Values from experiment

- Yb5In2Sb6 (orthorhombic): unit cell (measured) c = 4.514 Å
- Ni3ZnC0.7 (cubic, fcc metal sublattice with interstitial C): unit cell (measured) a = 3.66 Å
- YBa2(Cu0.99Ni0.01)3O7 (orthorhombic, oxygen content nominal, d about 0): unit cell (measured) a = 3.803 Å, b = 3.883 Å, c = 11.649 Å
- Ca1.55Sm0.45MnO4 (orthorhombic): unit cell (measured) a = 5.378 Å, b = 5.345 Å, c = 11.77 Å
- InAsO4(H2O)2 (yanomanite): unit cell (measured) a = 10.446 Å, b = 9.068 Å, c = 10.345 Å
- Cs2PdCl4 (P4/mmm, tetragonal): unit cell (measured) a = 7.438 Å, c = 4.656 Å
- Ge12Sb2Te15 (hexagonal, 673 K): unit cell (measured) a = 4.25 Å, c = 10.52 Å
- Fe0.976Mn0.024Sb2 (powder, marcasite, 298 K): unit cell (measured) a = 5.835 Å, b = 6.543 Å, c = 3.202 Å
- Au0.25In0.75Li (ordered Zintl phase): unit cell (measured) a = 6.637 Å
- NaCa2Al5Si5O20(H2O)6 (thomsonite): unit cell (measured) a = 13.07 Å, b = 13.08 Å, c = 13.18 Å
- AlAs (F-43m, zincblende (B3)): unit cell (measured) a = 5.63 Å
- Rh0.749Ru0.251 (α, annealed at 1700 °C): unit cell (measured) a = 3.807 Å